{"formula": "BaPbO3 (powder, orthorhombic perovskite)", "source": "measured", "unit cell": "a = 6.056 Å, b = 6.009 Å, c = 8.496 Å"}
{"formula": "MgAl2O4 (face-centred cubic)", "source": "measured", "unit cell": "a = 8.083 Å"}
{"formula": "NaAl11O17 (P63/mmc, beta alumina)", "source": "measured", "unit cell": "a = 5.58 Å, c = 22.45 Å"}
{"formula": "KH2AsO4 (KDP type, 298 K)", "source": "measured", "unit cell": "a = 7.63 Å, c = 7.163 Å"}
{"formula": "Zn0.43Cd0.57S (hexagonal)", "source": "measured", "unit cell": "a = 4 Å, c = 6.52 Å"}
{"formula": "AgPO3 (NaPO3 (A) type)", "source": "measured", "unit cell": "a = 11.86 Å, b = 6.06 Å, c = 7.31 Å"}
{"formula": "Na2Mg2TeO6 (P6322)", "source": "measured", "unit cell": "a = 5.253 Å, c = 11.26 Å"}
{"formula": "Cr0.2Cu0.2S4Sn1.8 (Fd-3m, spinel)", "source": "measured", "unit cell": "a = 10.289 Å"}